Eg(silver indium oxide) = 1.92 eV.

What is the band gap of KInSnS4? It is 2.3 eV.

In0.7Ga0.3As is known to have a band gap of 0.58 eV.

InPb is a metal, with no band gap.

Consider Cd3In2Te6, which has a band gap of approximately 1.16 eV.

Zn2In2S5 exhibits a band gap of approximately 2.62 eV.